Experimental results

[experimental] Rh (3p1/2, for Rh): core-level binding energy = 521.3 eV